composition, source, optical gap [eV]
"TiO2 (I41/amd, powder, anatase, before UV irradiation, diffuse reflectance)", measured, 3.31
Ta2O5, measured, 4.4